Experimental results

formula, source, elastic constant C12 [GPa]
NaCl (average of 17 experimental data sets), measured, 13
"Hg (rhombohedral, 83 K)", measured, 29
"KMnF3 (perovskite, 293 K)", measured, 40
Nb (300 K), measured, 139
TlAl(SO4)2(H2O)12 (298 K), measured, 13
CaCO3 (calcite), measured, 54
"ZrSiO4 (I41/amd, zircon, nonmetamict)", measured, 70
"MgO (cubic, 298 K)", measured, 92
"BaSO4 (barite, 298 K)", measured, 52
Na (298 K), measured, 6.2
NH4Al(SO4)2(H2O)12, measured, 11
NaAl11O17 (beta alumina), measured, 143